Measured properties

Pb3GeO5 (congruent) | measured | melting point 738 °C
CO (solid) | measured | melting point -205 °C
TiBr4 (Pa-3, D1_1) | measured | melting point 38.2 °C
MgAl2O4 (spinel) | measured | melting point 2105 °C
ClF5 (solid) | measured | melting point -103 °C
(NPF2)4 | measured | melting point 30.5 °C
Na4P2O7 | measured | melting point 994 °C
Si (preferred value; reported values spread 1396-1430 C) | measured | melting point 1420 °C
K3WO4F | measured | melting point 761 °C
TaCl5 | measured | melting point 218 °C
Sc6Pb5 (incongruent) | measured | melting point 1290 °C
Pb3P2S8 (congruent) | measured | melting point 720 °C